According to lab measurements, CoFe2O4 (Fd-3m, spinel, from saturation magnetisation) has a saturation moment per atom of 0.53 μB.
In the laboratory, Li0.5FeGa1.5O4 (spinel, slowly cooled) shows a saturation moment per atom of 0.17 μB.
In the laboratory, Co (approximate, magnetically ordered state) shows a saturation moment per atom of 1.6 μB.
In the laboratory, Mn2SnO4 (spinel, 0 K) shows a saturation moment per atom of 0.05 μB.
In the laboratory, Tb0.6Gd0.4Al2 (4.2 K) shows a saturation moment per atom of 2.6 μB.
According to lab measurements, MnNiSi (powder, orthorhombic Co2P type) has a saturation moment per atom of 0.84 μB.
In the laboratory, CoFeGaO4 (spinel, slowly cooled) shows a saturation moment per atom of 0.55 μB.
According to lab measurements, Ga0.91Mn0.09N (printed per dopant cation) has a saturation moment per atom of 0.041 μB.
In the laboratory, Mg1.3Fe1.4Ti0.3O4 (Fd-3m, polycrystal, spinel, quenched from 900 C) shows a saturation moment per atom of 0.2 μB.
In the laboratory, Fe0.765Si0.235 shows a saturation moment per atom of 1.3 μB.
In the laboratory, Mg1.5FeTi0.5O4 (Fd-3m, polycrystal, spinel, quenched from 1200 C) shows a saturation moment per atom of 0.15 μB.
According to lab measurements, Mg1.3Fe1.4Ti0.3O4 (Fd-3m, polycrystal, spinel, slowly cooled) has a saturation moment per atom of 0.17 μB.